Values from experiment

composition, source, diffusion prefactor D0 [cm²/s]
"Si (amorphous, deuterium, for D)", experimental, 0.001
Ni (for P), experimental, 4900
"Ni (Fm-3m, fcc, 0-1.5 at.% W, for W, 1423 to 1523 K)", experimental, 11.1
"Hf (β, for N, 2103 to 2383 K)", experimental, 0.008
"Ge (for Cu, 900 to 1200 K)", experimental, 0.0033
"Fe (dilute, for Ni, 1184 to 1665 K)", experimental, 0.753
"Cu (for Be, 973 to 1348 K)", experimental, 0.66
"Mg2SiO4 (olivine, self-diffusion, for O)", experimental, 2.3e-06
"Ag (Fm-3m, fcc, for Ag, 873 to 1221 K)", experimental, 0.724
"Mo (first of two exponential terms, for Mo, 1360 to 2773 K)", experimental, 0.13
"UO2 (polycrystal, for U, 1473 to 1773 K)", experimental, 0.9
"Fe (α (bcc), self-diffusion, for Fe)", experimental, 2
"Pt0.745Cu0.255 (for Cu, 1371 to 1658 K)", experimental, 0.67
"Cr0.84Fe0.16 (polycrystal, for Cr, 1313 to 1673 K)", experimental, 0.376
Pt (for Pt), experimental, 0.33
"GaAs (low concentration limit, minimized vapor loss, for S)", experimental, 1.6e-05